Experimental results

NdFe10Mo2 (I4/mmm, ThMn12 type) | experimental | unit cell a = 8.606 Å, c = 4.798 Å
ZnNaPO4 (high-temperature form, tridymite-like, hexagonal) | experimental | unit cell a = 8.735 Å, c = 8.06 Å
Ta2C (hexagonal close-packed, L'3) | experimental | unit cell a = 3.091 Å, c = 4.93 Å
Mg2Ni (P6222) | experimental | unit cell a = 5.216 Å, c = 13.2 Å
FeSe2 (marcasite type) | experimental | unit cell a = 4.8 Å, b = 5.771 Å, c = 3.585 Å
ZrMn2 (P63/mmc, C14) | experimental | unit cell a = 5.04 Å, c = 8.24 Å
CaH2 (orthorhombic) | experimental | unit cell c = 6.846 Å
La4BaCu5O13 (P4/m, oxygen-deficient perovskite, tetragonal P4/m, oxygen content 13+z) | experimental | unit cell a = 8.648 Å, c = 3.859 Å
CoGe1.5S1.5 (cubic) | experimental | unit cell a = 8.016 Å
W5Si3 (tetragonal) | experimental | unit cell a = 9.645 Å
ScO(OH) (γ, boehmite type) | experimental | unit cell c = 4.01 Å
K2Cu3FeS4 (I4/mmm, murunskite) | experimental | unit cell a = 3.88 Å, c = 13.1 Å
MnWO4 (MgWO4 type) | experimental | unit cell a = 4.8 Å, b = 5.8 Å, c = 5 Å
KInSnS4 (polycrystal, hexagonal, indexed in larger hexagonal cell, c about 2509 pm) | experimental | unit cell a = 3.72 Å, c = 25.086 Å
NbP2 (NbAs2 type) | experimental | unit cell a = 8.871 Å, b = 3.266 Å, c = 7.52 Å
NiP2 (NiP2 type, monoclinic) | experimental | unit cell a = 6.368 Å
EuBa2Cu3O7.10 (orthorhombic, as grown under 1 atm O2) | experimental | unit cell a = 3.845 Å, b = 3.901 Å, c = 11.704 Å
Ga2Te3 (orthorhombic zincblende superstructure) | experimental | unit cell a = 4.17 Å, b = 23.6 Å, c = 12.52 Å
PtI2 (β) | experimental | unit cell a = 6.588 Å, b = 8.715 Å, c = 6.889 Å
KMn0.25Ni0.75F3 (simple cubic) | experimental | unit cell a = 4.063 Å
Zn(OH)2 (β1/β2, orthorhombic) | experimental | unit cell a = 13.17 Å, b = 6.42 Å, c = 24.1 Å
Na6Ge2Te6 (monoclinic) | experimental | unit cell a = 8.899 Å, b = 12.946 Å, c = 8.908 Å
HAl(UO2)4(AsO4)4(H2O)40 (arsenuranospathite) | experimental | unit cell a = 7.16 Å, c = 30.37 Å
TlNdSe2 (R-3m, α-NaFeO2 type) | experimental | unit cell a = 4.32 Å, c = 23.07 Å
K2CuF4 (I-4c2, powder, distorted K2NiF4 type) | experimental | unit cell a = 5.854 Å, c = 25.42 Å
NdFeO3 (293 K) | experimental | unit cell a = 5.453 Å, b = 5.584 Å, c = 7.768 Å
La0.3Sr0.7Co0.5Al0.3Fe0.2O2.68 (Pm-3m, ceramic, cubic perovskite, slow cooled) | experimental | unit cell a = 3.821 Å
SmCo12B6 (R-3m, SrNi12B6 type, 298 K) | experimental | unit cell a = 9.471 Å
(TlInSe2)0.5(TlGaTe2)0.5 (I4/mcm, powder, TlSe type, 298 K) | experimental | unit cell a = 8.28 Å, c = 6.823 Å
La0.5Gd0.5Ba2Cu3O7 (powder, sintered at 700 C, impurity phases present) | experimental | unit cell b = 3.966 Å, c = 11.725 Å
La2S3 (I-43d, cubic) | experimental | unit cell a = 8.727 Å
Ca3Co3.8Ru0.2O9 (ceramic, misfit-layered, nominal composition) | experimental | unit cell a = 4.837 Å, c = 10.868 Å